Laboratory data

According to lab measurements, Ba0.94Sm0.04TiO3 (ceramic) has a ferroelectric Curie temperature of 343 K.
According to lab measurements, KNbO3 has a ferroelectric Curie temperature of 690 K.
In the laboratory, KH2PO4 (approximate, stated to coincide with glow peak temperature) shows a ferroelectric Curie temperature of 123 K.
According to lab measurements, DyMnO3 (perovskite, approximate, improper, lock-in to cycloidal spin spiral) has a ferroelectric Curie temperature of 20 K.